Measurements on CuH (P63mc, wurtzite (B4), 298 K) yield a formation enthalpy of 21.4 kJ/mol.
By experiment, one obtains for BaO2 (298 K) a formation enthalpy of -630 kJ/mol.
Measurements on MoOF4 yield a formation enthalpy of -1380 kJ/mol.
By experiment, one obtains for KAg(CN)2 (hexagonal, 298 K) a formation enthalpy of -13 kJ/mol.
By experiment, one obtains for Sb4O6 (298 K) a formation enthalpy of -1408 kJ/mol.
Measurements on TeO2 (298 K) yield a formation enthalpy of -321.7 kJ/mol.
By experiment, one obtains for MgCr2O4 (Fd-3m, spinel, 298 K) a formation enthalpy of -1784 kJ/mol.
Measurements on VC (Fm-3m, NaCl type) yield a formation enthalpy of -101.9 kJ/mol.
By experiment, one obtains for Ce(OH)3 (amorphous) a formation enthalpy of -1409 kJ/mol.
By experiment, one obtains for Al2O3 a formation enthalpy of -1667.8 kJ/mol.
Measurements on ZrSiO4 (zircon, 298.15 K) yield a formation enthalpy of -2034.2 kJ/mol.
By experiment, one obtains for KF(H2O)2 a formation enthalpy of -1163 kJ/mol.
By experiment, one obtains for H3BO3 (298 K) a formation enthalpy of -1089 kJ/mol.
Measurements on CoCr2O4 (298 K) yield a formation enthalpy of -1438 kJ/mol.
Measurements on PbO (298 K) yield a formation enthalpy of -217.86 kJ/mol.
By experiment, one obtains for Mg3N2 (298 K) a formation enthalpy of -481.9 kJ/mol.
By experiment, one obtains for Ho2O3 a formation enthalpy of -1883.4 kJ/mol.
By experiment, one obtains for UO3(H2O)0.393 (298.15 K) a formation enthalpy of -1347.8 kJ/mol.
Measurements on Sn2S3 (298 K) yield a formation enthalpy of -263.59 kJ/mol.
By experiment, one obtains for CsCl a formation enthalpy of -446 kJ/mol.
By experiment, one obtains for Ag2O (cubic, 298 K) a formation enthalpy of -31 kJ/mol.
By experiment, one obtains for Na2Se (298 K) a formation enthalpy of -341 kJ/mol.
By experiment, one obtains for ZnSe (α, from vapour pressure at 913-1093 K, 298.15 K) a formation enthalpy of -175.2 kJ/mol.
Measurements on CsF (298 K) yield a formation enthalpy of -531.3 kJ/mol.